Values from experiment

[measured] GaAs (F-43m, zincblende, 297 K): optical gap = 1.35 eV
[measured] MnTe (P63/mmc, B8): optical gap = 1.3 eV
[measured] CdS (film, cubic, layer in ZnS/CdS bilayer, optical transmission): optical gap = 2.56 eV
[measured] TiO2 (P42/mnm, rutile, indirect): optical gap = 3.0 eV
[measured] As42Se58 (amorphous, glass; edge at 15% transmission, 0.178 cm thick (absorption about 8 cm-1), optical transmission, 298 K): optical gap = 1.49 eV
[measured] AgBr (mostly optical values, may exceed electronic gap): optical gap = 2.8 eV
[measured] Bi12GeO20 (I23, sillenite, approximate, uncertainty 0.5 eV): optical gap = 3.2 eV
[measured] MoSe2 (monolayer, A exciton energy, absorbance, 300 K): optical gap = 1.63 eV